As measured, Rb2Cd(SO4)2(H2O)6 (at 656 nm, middle principal value) is found to have a refractive index of 1.4824.

As measured, Pt (at 2000 nm) is found to have a refractive index of 5.7.

As measured, Ca(VO)Si4O10(H2O)4 (Pnma, at 589 nm, cavansite, sample from Oregon, greatest principal value) is found to have a refractive index of 1.551.

As measured, SrCrO4 (at 589 nm, greatest principal value) is found to have a refractive index of 2.01.